composition	static permittivity (measured)
CdS (P63mc, wurtzite, average over directions, 300 K)	9.38